compound	elastic constant C11 (measured) [GPa]
Fe (298 K)	237